Experiment gives UO2Cl2(H2O) (298 K) a formation enthalpy of -380.8 kcal/mol.

Experiments find that TeBr4 has a formation enthalpy of -48.3 kcal/mol.

Experiment gives Fe3C (cohenite) a formation enthalpy of 5.9 kcal/mol.

Experiment gives ZrCl3 (298 K) a formation enthalpy of -178.6 kcal/mol.

Experiments find that Sn(SO4)2 (298 K) has a formation enthalpy of -393.4 kcal/mol.

Experiments find that PrO2 (298 K) has a formation enthalpy of -234 kcal/mol.

Experiment gives LuH2 (from dissociation pressures) a formation enthalpy of -49.5 kcal/mol.

Experiments find that LiAlO2 has a formation enthalpy of -284.5 kcal/mol.

Experiment gives YCl3(H2O)6 (298.15 K) a formation enthalpy of -691.3 kcal/mol.

Experiments find that Na2SO4 has a formation enthalpy of -328.59 kcal/mol.

Experiments find that MnTe (298 K) has a formation enthalpy of -26.2 kcal/mol.

Experiment gives NaBr (291 K) a formation enthalpy of -86.73 kcal/mol.

Experiments find that MgS (298 K) has a formation enthalpy of -84.39 kcal/mol.

Experiment gives Ta2O5 (orthorhombic, 298 K) a formation enthalpy of -489 kcal/mol.

Experiments find that BiBr3 (298 K) has a formation enthalpy of -63 kcal/mol.

Experiments find that Ga2(SeO4)3 (298 K) has a formation enthalpy of -472.8 kcal/mol.

Experiments find that MnFe2O4 (Fd-3m, spinel, 298 K) has a formation enthalpy of -293.5 kcal/mol.

Experiments find that LaS (298 K) has a formation enthalpy of -109 kcal/mol.

Experiment gives BaO2(H2O) a formation enthalpy of -222.9 kcal/mol.

Experiments find that KCl (Fm-3m, NaCl structure, 298 K) has a formation enthalpy of -104.2 kcal/mol.

Experiment gives MnSO4 (evaluated from literature data, 298 K) a formation enthalpy of -254.6 kcal/mol.

Experiments find that BeAl2O4 (chrysoberyl) has a formation enthalpy of -549.8 kcal/mol.

Experiment gives Be(OH)2 (β) a formation enthalpy of -216.4 kcal/mol.

Experiments find that Ca(NO2)2(H2O)4 (298 K) has a formation enthalpy of -450.7 kcal/mol.